Reported measurements

| formula | linear thermal expansion coefficient [10⁻⁶/K], lab-measured |
|---|---|
| Al2O3 (ceramic, 99.5% sintered) | 6.3 |
| NH4H2PO4 (in the basal plane) | 35 |
| Au (800 K) | 16.5 |
| Mo5SiB2 (T2, tetragonal, 1573 K) | 8.5 |